Experimental results

| composition | ordered moment [μB], experimental |
|---|---|
| MnPd2 (Pnma, powder, orthorhombic, sample with 32 at% Mn, for Mn) | 4 |